Experiment gives Ca3Fe2(SiO4)3 (Ia-3d, garnet (andradite), natural mineral, specific gravity) a density of 3.75 g/cm³.